Measured properties

composition & method & standard entropy [cal/(mol K)] \\
\hline
ZrN (S298 - S0, without zero-point entropy, 298 K) & experiment & 9.29 \\
FeCl3 (298 K) & experiment & 35 \\
U3O8 (α, orthorhombic, 298 K) & experiment & 67.5 \\
BaF2 & experiment & 23.3 \\
NaClO4 (298 K) & experiment & 34 \\
SiC (α, hexagonal, 298 K) & experiment & 3.9 \\
Tl2Se (298 K) & experiment & 41 \\
Ta2O5 (β, 298 K) & experiment & 34.2 \\
MnF2 (298 K) & experiment & 22 \\
Ag (298 K) & experiment & 10.2 \\
CaWO4 (298 K) & experiment & 30.2 \\
CaMgSi2O6 (diopside, 298 K) & experiment & 34.2 \\
ZrC0.96 (S298 - S0, without zero-point entropy, 298 K) & experiment & 7.93 \\
Te (II, 298 K) & experiment & 11.88 \\
Sm & experiment & 16.28 \\
NaCl (298 K) & experiment & 17.2 \\
CsI (298 K) & experiment & 29.41 \\
NiSO4(H2O)6 (α, tetragonal, 298 K) & experiment & 79.94 \\
BeSO4 (α, tetragonal, 298 K) & experiment & 18.62 \\
ThSi (298 K) & experiment & 13.9 \\
CaSiO3 (α (pseudowollastonite), 298 K) & experiment & 20.9 \\
PuC0.88 (298 K) & experiment & 17.3 \\
Co(OH)2 (pink form, 298 K) & experiment & 19 \\
Se (gray, hexagonal (I)) & experiment & 10 \\
VCl3 (298 K) & experiment & 31.3 \\
Na (298 K) & experiment & 12.3 \\
FeSi2.33 (298 K) & experiment & 16.6 \\
Sb (rhombohedral) & experiment & 10.88 \\
KCN (298 K) & experiment & 30.54 \\
CeC2 (298 K) & experiment & 20 \\
(NH4)Al(SO4)2(H2O)12 (298 K) & experiment & 166.6 \\
FeCr2O4 (chromite, cubic, 298 K) & experiment & 34.9 \\